Reported measurements

composition & method & highest zone-centre phonon [cm⁻¹] \\
\hline
ZnO (E1 (LO)) & experiment & 595 \\
VO2 (low-temperature phase, infrared-active, E perpendicular to a_m) & experiment & 710 \\
LiInCr4O8 (cubic spinel, breathing pyrochlore lattice, T2 mode, weak) & experiment & 739 \\
Ti3SiC2 (highest Raman-active mode, A1g) & experiment & 673 \\
C (diamond) & experiment & 1332 \\
K2PtCl4 & experiment & 333 \\
ZnO (P63mc, wurtzite, E1(LO)) & experiment & 591 \\
AgI (P63mc, β, wurtzite, E1 and A1 LO) & experiment & 124 \\
Al2O3 (R-3c, corundum, Eu LO) & experiment & 900 \\
RbMnF3 (Pm-3m, cubic perovskite, LO mode, 300 K) & experiment & 435 \\
GaN (P63mc, wurtzite, E1 LO) & experiment & 740 \\
LaB6 (Pm-3m, A1g, highest Raman-active mode) & experiment & 1258 \\
Na0.55K0.45TaO3 (tetragonal perovskite, 80 K) & experiment & 864 \\
MoO3 (powder, α, orthorhombic, Raman-active modes only) & experiment & 995 \\
Cu2O (Pn-3m, LO, infrared-active mode, 4 K) & experiment & 660 \\
PbTiO3 (tetragonal perovskite, ferroelectric, A1 LO mode) & experiment & 796 \\
Fe2.14Ti0.86O4 (Fd-3m, inverse spinel, A1g Raman mode) & experiment & 654.3 \\
CdIn2S4 (spinel, A1g, 76 K) & experiment & 374 \\
Zr92.5Sc13Y2O207.5 (t' (tetragonal), highest Raman-active mode) & experiment & 641 \\
C (Fd-3m, diamond, triply degenerate, only first-order mode) & experiment & 1332.3 \\
YTaO4 (M fergusonite (monoclinic), Raman-active modes only) & experiment & 825 \\
Zr0.913Y0.087O1.957 (t' (tetragonal), highest Raman-active mode) & experiment & 644 \\
Bi (A1g mode) & experiment & 97 \\
Hg2Br2 (I4/mmm, tetragonal, A1g mode, 300 K) & experiment & 221 \\
BeO (P63mc, wurtzite (bromellite), E1 (LO)) & experiment & 1097 \\
ZnO (P63mc, wurtzite, E1(LO) mode) & experiment & 583 \\
SnO2 (P42/mnm, rutile, B2g Raman) & experiment & 776 \\
CuGaS2 (I-42d, LO, Γ4 symmetry, 300 K) & experiment & 401 \\
ZnO (E1 (LO)) & experiment & 593 \\
CdSiP2 (I-42d, chalcopyrite, LO, Γ5 symmetry, 298 K) & experiment & 512 \\
GeO2 (P42/mnm, rutile, B2g Raman) & experiment & 870 \\
KTaO3 (LO4 mode, 80 K) & experiment & 830 \\